Laboratory data

- Ba6Er2Al4O15: melting point (experimental) 1690 °C
- PuF3: melting point (experimental) 1400 °C
- BaAl2O4: melting point (experimental) 1830 °C
- HfN (cubic): melting point (experimental) 3330 °C
- LiRbBeF4 (incongruent): melting point (experimental) 544 °C
- Ti: melting point (experimental) 1690 °C
- WCl6: melting point (experimental) 275 °C
- NOCl (solid): melting point (experimental) -62 °C
- ThO2 (Fm-3m, thorianite, fluorite type): melting point (experimental) 3390 °C
- Ga (R-3m, δ, metastable phase): melting point (experimental) -19 °C
- NaI (Tl-doped scintillator): melting point (experimental) 650 °C
- Lu2SiO5 (Ce-doped): melting point (experimental) 2050 °C
- Mo: melting point (experimental) 2620 °C
- NaBr(H2O)2: melting point (experimental) 50 °C
- Pb13O6Cl4Br10 (Fmm2, endothermic peak, compound decomposes): melting point (experimental) 501 °C
- KMnCl3 (congruent): melting point (experimental) 490 °C